Reported measurements

- Li0.19U3O8 (298.15 K): formation enthalpy (lab-measured) -3632.9 kJ/mol
- YCl3: formation enthalpy (lab-measured) -975 kJ/mol
- TlF (NaCl type): formation enthalpy (lab-measured) -326 kJ/mol
- Ba(N3)2 (298 K): formation enthalpy (lab-measured) -22.2 kJ/mol
- CaO2 (298 K): formation enthalpy (lab-measured) -659.4 kJ/mol
- NaHSe (II): formation enthalpy (lab-measured) -116.3 kJ/mol
- CoBr2 (trigonal): formation enthalpy (lab-measured) -223 kJ/mol
- NiBr2 (298.15 K): formation enthalpy (lab-measured) -211.9 kJ/mol
- PrF3(H2O) (298 K): formation enthalpy (lab-measured) -1983 kJ/mol
- KAlSi3O8 (C2/m, sanidine, 298.15 K): formation enthalpy (lab-measured) -3959.6 kJ/mol
- PbS (Fm-3m, galena, 298 K): formation enthalpy (lab-measured) -94.28 kJ/mol
- YI3 (BiI3 type): formation enthalpy (lab-measured) -599.5 kJ/mol
- CdTe: formation enthalpy (lab-measured) -92.47 kJ/mol
- SiO2 (quartz, 298 K): formation enthalpy (lab-measured) -914.4 kJ/mol
- SeO3 (tetragonal): formation enthalpy (lab-measured) -167 kJ/mol
- Ni2SiO4 (298 K): formation enthalpy (lab-measured) -1397 kJ/mol
- PbS (cubic): formation enthalpy (lab-measured) -100.5 kJ/mol
- Ca3Al2Si3O12 (298 K): formation enthalpy (lab-measured) -6643.4 kJ/mol
- BaBr2 (298 K): formation enthalpy (lab-measured) -755.3 kJ/mol
- CdS (298 K): formation enthalpy (lab-measured) -159.1 kJ/mol
- Sm2O3 (α, 298 K): formation enthalpy (lab-measured) -1832.2 kJ/mol
- FeTiO3 (298 K): formation enthalpy (lab-measured) -1207.1 kJ/mol
- Be2C (298.15 K): formation enthalpy (lab-measured) -117.15 kJ/mol
- CeO2 (298 K): formation enthalpy (lab-measured) -1090 kJ/mol
- RbSCN (298 K): formation enthalpy (lab-measured) -226 kJ/mol
- TiO2: formation enthalpy (lab-measured) -908.6 kJ/mol
- Fe2O3 (R-3c, hematite, 298.15 K): formation enthalpy (lab-measured) -823.2 kJ/mol
- MgCO3: formation enthalpy (lab-measured) -1119 kJ/mol
- Sb2Se3 (Pnma, 298 K): formation enthalpy (lab-measured) -127.6 kJ/mol
- ZrF3: formation enthalpy (lab-measured) -1510 kJ/mol
- FeP (298 K): formation enthalpy (lab-measured) -105.4 kJ/mol
- Fe2O3 (dehydrated at 400 C): formation enthalpy (lab-measured) -825 kJ/mol